By experiment, one obtains for Ni0.8Mo0.2 (film, electrodeposited, 29 wt% Mo, about 6 nm grains) a nanoindentation hardness of 8.8 GPa.